Reported measurements

According to lab measurements, Ge (cyclotron mass, heavy electron branch, along [111], 1 K) has an electron mass of 0.21 m_e. In the laboratory, GaAs (zincblende) shows an electron mass of 0.063 m_e. In the laboratory, PbS (Fm-3m, NaCl type, transverse, 4.2 K) shows an electron mass of 0.08 m_e. In the laboratory, CdSe (average over x, y, z directions, 300 K) shows an electron mass of 0.13 m_e. In the laboratory, In2O3 (Ia-3, bixbyite) shows an electron mass of 0.3 m_e. In the laboratory, GaP (at 337 um wavelength, transverse) shows an electron mass of 0.25 m_e. In the laboratory, Si (density-of-states, single valley) shows an electron mass of 0.32 m_e. According to lab measurements, AgCl (polaron) has an electron mass of 0.41 m_e. According to lab measurements, Si (diamond structure, longitudinal) has an electron mass of 0.92 m_e. In the laboratory, Si (conductivity) shows an electron mass of 0.25 m_e. In the laboratory, Hg0.81Cd0.19Te (1.1e+18 carriers per cm³, at Fermi level, degenerate n-type, 300 K) shows an electron mass of 0.034 m_e. In the laboratory, AgBr (polaron) shows an electron mass of 0.29 m_e. According to lab measurements, Ge (Fd-3m, diamond, L valley, low temperature, transverse) has an electron mass of 0.08 m_e. In the laboratory, CoSb3 (n-type, approximate, from transport) shows an electron mass of 1.6 m_e. In the laboratory, SiC (4H, along M-Gamma) shows an electron mass of 0.58 m_e. In the laboratory, InN (film, sputter-grown, degenerately doped, at Fermi level deep in conduction band, not band minimum) shows an electron mass of 0.11 m_e. According to lab measurements, InSb (density-of-states) has an electron mass of 0.014 m_e. In the laboratory, SiC (P63mc, 6H, geometric mean of M-Gamma and M-K masses, in the basal plane) shows an electron mass of 0.48 m_e. In the laboratory, AlSb (transverse, 298 K) shows an electron mass of 0.26 m_e. According to lab measurements, InSb (F-43m, zincblende, 4.2 K) has an electron mass of 0.015 m_e. In the laboratory, SiC (6H, transverse) shows an electron mass of 0.48 m_e. In the laboratory, GaAs (average over x, y, z directions, 300 K) shows an electron mass of 0.067 m_e. According to lab measurements, GaAs (298 K) has an electron mass of 0.065 m_e. According to lab measurements, In2O3 (Ia-3, bixbyite, n-type, oxygen-deficient) has an electron mass of 0.3 m_e.